Experimental results

Experiment gives Ca5(PO4)3(OH) (at 589 nm, apatite, along c) a refractive index of 1.6.
Experiments find that NaBr (at 300 nm) has a refractive index of 1.7.
Experiments find that MoO3 (amorphous, film, at 500 nm, as-deposited, oxygen-deficient, sputtered) has a refractive index of 2.
Experiment gives LaF3 (at 1064 nm, 300 K) a refractive index of 1.6.
Experiment gives CaAlB3O7 (Cmme, at 589 nm, johachidolite, least principal value) a refractive index of 1.7.
Experiments find that KI (Tl-doped scintillator) has a refractive index of 1.7.
Experiments find that TiO2 (P42/mnm, at 2000 nm, rutile, in the basal plane) has a refractive index of 2.4.
Experiment gives InN (P63mc, at 660 nm, wurtzite) a refractive index of 3.1.
Experiment gives Na2Cu(SO4)2(H2O)2 (P21/c, at 589 nm, kroehnkite, least principal value) a refractive index of 1.5.
Experiments find that Al2O3 (at 5000 nm, sapphire) has a refractive index of 1.6.
Experiment gives K4MnCl6 (at 589 nm, chlormanganokalite, mean index, very low birefringence) a refractive index of 1.6.
Experiments find that (H3PO4)2(H2O) (P21/c, monoclinic, white light, middle principal value, 298 K) has a refractive index of 1.5.
Experiments find that Al2SiO5 (at 589 nm, kyanite, natural mineral, least principal value) has a refractive index of 1.7.
Experiment gives CaS2O6(H2O)4 (at 589 nm, rhombohedral, along c) a refractive index of 1.5.
Experiments find that Pb5(AsO3)3Cl (P63/m, at 589 nm, finnemanite, along c) has a refractive index of 2.3.
Experiment gives FeAsO4(H2O)2 (at 589 nm, scorodite, greatest principal value) a refractive index of 1.8.